Values from experiment

[measured] Ni3C (298 K): density = 7.95 g/cm³
[measured] SrTiO3 (given as specific gravity): density = 5.13 g/cm³
[measured] V3B2 (tetragonal, theoretical density): density = 5.75 g/cm³
[measured] FeAsO4 (monoclinic, specific gravity): density = 4.32 g/cm³
[measured] SiC (α, 297-layer): density = 3.21 g/cm³
[measured] Cu2Te (hexagonal): density = 7.27 g/cm³
[measured] Sr3P2: density = 2.68 g/cm³
[measured] Al2O3 (sapphire): density = 3.985 g/cm³